Cs3Co(NO2)6 (J2_1 or related) was studied experimentally, and its unit cell equals a = 11.15 Å. Bi3CuS5 was studied experimentally, and its unit cell equals a = 13.217 Å, b = 4.033 Å, c = 14.076 Å. As measured, Cu3As (I-43d, domeykite (α), cubic) is found to have a unit cell of a = 9.6 Å. Ca2Be(OH)2Al2Si4O13(H2O)2.5 (I4/mcm, roggianite) was studied experimentally, and its unit cell equals a = 18.37 Å, c = 9.187 Å. As measured, CsPbI3 (cubic perovskite) is found to have a unit cell of a = 6.289 Å. Ir2La (Fd-3m, C15 Cu2Mg type) was studied experimentally, and its unit cell equals a = 7.686 Å. Mn7(SiO4)3(OH)2 (leucophoenicite, monoclinic, unique axis a, alpha 103.73 deg) was studied experimentally, and its unit cell equals a = 4.83 Å, b = 10.84 Å, c = 11.32 Å. Na5Ca2Al9Si11O40(H2O)12 (gonnardite) was studied experimentally, and its unit cell equals a = 13.35 Å, b = 13.35 Å, c = 6.65 Å. As measured, Bi2Te2Se (R-3m, kawazulite) is found to have a unit cell of c = 29.66 Å. Li2EuGeS4 (tetragonal, 173 K) was studied experimentally, and its unit cell equals a = 6.545 Å, c = 7.696 Å. KInSnS4 (polycrystal, hexagonal, tripled c cell) was studied experimentally, and its unit cell equals c = 25.086 Å. HgBa2Ca2Cu3O8 (tetragonal, unspecified oxygen excess) was studied experimentally, and its unit cell equals a = 3.853 Å, c = 15.818 Å. As measured, LaH3 (face-centred cubic) is found to have a unit cell of a = 5.604 Å. KO2 (C11a type, tetragonal, face-centred tetragonal cell setting) was studied experimentally, and its unit cell equals a = 5.72 Å. As measured, Sr2RuH6 (Fm-3m, powder, fluorite-type metal lattice) is found to have a unit cell of a = 7.6 Å. Be2CuGe (Fd-3m, MgCu2 type) was studied experimentally, and its unit cell equals a = 6.018 Å.